{"formula": "HgI2 (α, 298 K)", "source": "experimental", "formation enthalpy [kcal/mol]": -25.2}
{"formula": "UO3 (corrected value, 298 K)", "source": "experimental", "formation enthalpy [kcal/mol]": -288}
{"formula": "Pr2O3", "source": "experimental", "formation enthalpy [kcal/mol]": -439}
{"formula": "LaNi4Fe (298 K)", "source": "experimental", "formation enthalpy [kcal/mol]": -31}
{"formula": "Nb5Si3 (298 K)", "source": "experimental", "formation enthalpy [kcal/mol]": -116}
{"formula": "CoSb0.98 (298 K)", "source": "experimental", "formation enthalpy [kcal/mol]": -10}
{"formula": "Co(CNS)2 (thiocyanate, 298 K)", "source": "experimental", "formation enthalpy [kcal/mol]": 24.2}
{"formula": "K2S3O6", "source": "experimental", "formation enthalpy [kcal/mol]": -405.85}
{"formula": "SrCO3 (298 K)", "source": "experimental", "formation enthalpy [kcal/mol]": -290.9}
{"formula": "NiP3 (298 K)", "source": "experimental", "formation enthalpy [kcal/mol]": -48}
{"formula": "SnO2 (298 K)", "source": "experimental", "formation enthalpy [kcal/mol]": -138.8}
{"formula": "Na2S3 (298 K)", "source": "experimental", "formation enthalpy [kcal/mol]": -103.4}